[experimental] V3Pd (Pm-3n, A-15, approximate composition): superconducting temperature = 0.08 K
[experimental] HgBa2Ca2Cu3O8 (Hg-1223, before oxygen anneal): superconducting temperature = 115 K